Values from experiment

composition	cohesive energy (lab-measured) [kcal/mol]
La (heat of formation of gaseous atoms)	104
Rh (Fm-3m, fcc, heat of sublimation)	133
PbBr2	166.3
Cu (enthalpy of atomisation at 298 K, 298 K)	81.1
Nd (dhcp, heat of sublimation at 25 C, 298 K)	78.507
Gd (hcp, heat of sublimation at 25 C, 298 K)	95.347
AlN (enthalpy of atomisation at 298.15 K, 298.15 K)	266.96
Hg (solid)	15.5
Ce3S4	987.7
Pt (Fm-3m, fcc, latent heat of sublimation)	135
Sr (heat of formation of gaseous atoms)	39
Th (atomization enthalpy at 298 K, 298 K)	137.5
K (bcc, sublimation heat at 0 K, 0 K)	21.5
Ta (heat of sublimation to free atoms, 298 K)	185
AgI (four-coordinate structure)	109
Ag (enthalpy of atomisation at 298 K, 298 K)	69.1
Pr (enthalpy of sublimation)	80.6
K (heat of sublimation at 298 K, 298 K)	21.51
C (graphite, sublimation enthalpy at 298 K, 298 K)	170.89
Mg (P63/mmc, hcp, enthalpy of atomization at 298 K, 298 K)	35.3
Cs (bcc, sublimation enthalpy)	18.8
Ba (heat of atomisation at 298 K, 298 K)	42
Bi (heat of atomization)	49.7
InAs	145
Rb (heat of sublimation, 0 K)	20.5
Ru (heat of vaporization to atoms)	160
Ho (P63/mmc, hcp, heat of sublimation at 25 C, 298 K)	71.7
Ru (P63/mmc, hcp, latent heat of sublimation)	160
Au (enthalpy of atomization at 298.15 K, 298 K)	88.3
Ho (hcp, heat of sublimation at 25 C, 298 K)	72.33
KF (total bonding energy per mole of formula units)	174
Au (approximate, heat of condensation)	87